Experiments find that KH2PO4 (I-42d, r63, unclamped) has a Pockels coefficient of 10.5 pm/V.
Experiments find that GaAs (F-43m, at 3390 nm, zincblende, r41) has a Pockels coefficient of 1.44 pm/V.
Experiments find that Sr0.25Ba0.75Nb2O6 (at 633 nm, tungsten bronze, effective rc = r33-(no/ne)^3 r13, clamped) has a Pockels coefficient of 41 pm/V.
Experiment gives LiNbO3 (at 3390 nm, r33, clamped) a Pockels coefficient of 28 pm/V.
Experiment gives RbTiOPO4 (r33) a Pockels coefficient of 39.6 pm/V.
Experiment gives In0.9Ga0.1As0.23P0.77 (F-43m, at 1320 nm, zincblende, r41) a Pockels coefficient of 1.34 pm/V.
Experiment gives CdTe (at 23350 nm, cubic (-43m), r41) a Pockels coefficient of 5.47 pm/V.
Experiment gives KNbO3 (at 633 nm, r51, unclamped, absolute value, ferroelectric mm2 phase) a Pockels coefficient of 105 pm/V.